composition & method & bond length [Å] \\
\hline
LiCl (for Li-Cl) & experiment & 2.57 \\